Experimental results

Researchers measured Pd (Fm-3m, fcc) and found that its Young's modulus is 115.5 GPa.